Values from experiment

Y (sublimation enthalpy at 25 C, 298 K) by measurement -> cohesive energy 101.5 kcal/mol
Tb (enthalpy of sublimation at 298 K, 298 K) by measurement -> cohesive energy 92.9 kcal/mol
U (heat of formation of gaseous atoms) by measurement -> cohesive energy 117 kcal/mol
Sm (300 K) by measurement -> cohesive energy 50 kcal/mol
Zn (latent heat of vaporization) by measurement -> cohesive energy 31.4 kcal/mol
SiC by measurement -> cohesive energy 294.9 kcal/mol
Po by measurement -> cohesive energy 35 kcal/mol
C (graphite, heat of sublimation) by measurement -> cohesive energy 170 kcal/mol
CuBr by measurement -> cohesive energy 135 kcal/mol
Cs (heat of atomization at 298 K, 298 K) by measurement -> cohesive energy 18.7 kcal/mol
Tl (P63/mmc, hcp, enthalpy of atomization, 298 K) by measurement -> cohesive energy 43 kcal/mol
Sm (enthalpy of sublimation at 298 K, 298 K) by measurement -> cohesive energy 49.5 kcal/mol
Zr (enthalpy of atomisation at 298 K, 298 K) by measurement -> cohesive energy 144.5 kcal/mol
ZnS by measurement -> cohesive energy 143.4 kcal/mol
Na (atomisation enthalpy at 298 K, 298 K) by measurement -> cohesive energy 25.98 kcal/mol
K (heat of sublimation of the metal, 298 K) by measurement -> cohesive energy 21.5 kcal/mol